{"formula": "ZnFeF5(H2O)2 (inverse weberite, one-dimensional magnetism)", "source": "measured", "Néel temperature [K]": 9}
{"formula": "Nd3Ga5O12 (garnet)", "source": "measured", "Néel temperature [K]": 0.516}
{"formula": "Er0.6Dy0.4 (basal plane helix)", "source": "measured", "Néel temperature [K]": 127}
{"formula": "Er (paramagnetic to c-axis modulated)", "source": "measured", "Néel temperature [K]": 85}
{"formula": "PrB6", "source": "measured", "Néel temperature [K]": 6.99}
{"formula": "MnF2", "source": "measured", "Néel temperature [K]": 66.9}
{"formula": "Nd (hexagonal sites)", "source": "measured", "Néel temperature [K]": 19.9}
{"formula": "CeSb (Fm-3m, NaCl type, first-order transition)", "source": "measured", "Néel temperature [K]": 16}
{"formula": "NaFeO2 (α)", "source": "measured", "Néel temperature [K]": 11}
{"formula": "Mn3Ge", "source": "measured", "Néel temperature [K]": 350}
{"formula": "Bi2Sr4Fe3O12 (oxygen excess, amount unspecified (O12+x))", "source": "measured", "Néel temperature [K]": 40}
{"formula": "NdFe0.5V0.5O3", "source": "measured", "Néel temperature [K]": 304}